Measured properties

In the laboratory, H2O (hexagonal ice, to high-density amorph, onset, approximate, uniaxial loading, irreversible, 77 K) shows a transition pressure of 1 GPa.
According to lab measurements, LiInCr4O8 (F-43m, powder, cubic F-43m, to tetragonal I-4m2 (HP-1), on compression, non-hydrostatic above 10 GPa) has a transition pressure of 14 GPa.
In the laboratory, ZrO2 (Pbca, orthorhombic-I, to cotunnite (Pnma), approximate) shows a transition pressure of 22 GPa.
In the laboratory, Ca3Al2Si3O12 (garnet (grossular), to orthorhombic perovskite, onset under static compression at high temperature) shows a transition pressure of 21 GPa.
According to lab measurements, Sc (Sc-II, incommensurate host/guest tI10.6, to Sc-III, structure unknown, 298 K) has a transition pressure of 104 GPa.
In the laboratory, IrSb3 (Im-3, skutterudite, onset of irreversible isosymmetric self-insertion of pnicogen into voids) shows a transition pressure of 30 GPa.
According to lab measurements, Ba (bcc, to hcp, 298 K) has a transition pressure of 5.5 GPa.
In the laboratory, Si (Si VI, to hcp (Si VII), on compression) shows a transition pressure of 42 GPa.
According to lab measurements, Fe0.98O (Fm-3m, powder, NaCl-type cubic (B1), to rhombohedral, hydrostatic (neon medium), 500 K) has a transition pressure of 31 GPa.
In the laboratory, S (to metallic state) shows a transition pressure of 95 GPa.
In the laboratory, RhSb3 (Im-3, skutterudite, onset of irreversible isosymmetric self-insertion of pnicogen into voids) shows a transition pressure of 20 GPa.
According to lab measurements, Cs2Au2Br6 (mixed-valence Au(I,III) to Au(II) single-valence state) has a transition pressure of 9 GPa.
In the laboratory, P (Cmce, black phosphorus, orthorhombic, to semimetallic rhombohedral structure) shows a transition pressure of 5.5 GPa.
According to lab measurements, KNO3 (III, to IV, 370 K) has a transition pressure of 0.49 GPa.
In the laboratory, Ba (on increasing pressure, transition above the I-II one, 298 K) shows a transition pressure of 12.3 GPa.
In the laboratory, MgF2 (P42/mnm, rutile, to CaF2 type, coordination 6 to 8) shows a transition pressure of 14 GPa.
In the laboratory, MgSO4(H2O)7 (epsomite, only transition found up to 2 GPa, 298 K) shows a transition pressure of 0.6 GPa.
According to lab measurements, Si (γ (hP1, BiIn type), to δ, orthorhombic) has a transition pressure of 36 GPa.
In the laboratory, CaF2 (Pnma, α-PbCl2 type, to Ni2In-type structure, with heating to about 2000 K) shows a transition pressure of 79 GPa.
According to lab measurements, LaFeO3 (Pnma, powder, orthorhombic perovskite, to orthorhombic Ibmm, continuous, approximate, 298 K) has a transition pressure of 21 GPa.
According to lab measurements, Fe (α, to ε, 298 K) has a transition pressure of 13 GPa.
According to lab measurements, GaP (F-43m, zincblende, to beta-tin or Cmcm) has a transition pressure of 26 GPa.
According to lab measurements, RbN3 has a transition pressure of 0.5 GPa.
In the laboratory, Fe2O3 (α (hematite), to high-pressure phase attributed to low-spin state, under shock) shows a transition pressure of 50.5 GPa.